Experiments find that Ba4NdTiNb3O15 (ceramic, at 5.4 GHz) has a static permittivity of 38.2.
Experiment gives Ba0.917Ca0.083TiO3 (ceramic, tetragonal perovskite, poled, free (constant stress), parallel to poling axis) a static permittivity of 1200.
Experiment gives BaTiO3 (ceramic, poled, clamped (constant strain), perpendicular to poling axis, in the basal plane, 298 K) a static permittivity of 1115.
Experiments find that Pb(Zn0.3067Nb0.6133Ti0.08)O3 (rhombohedral, constant stress, poled along the measured direction, along [001]) has a static permittivity of 4200.